formula, source, melting point [K]
Cu(NO3)2, measured, 528.15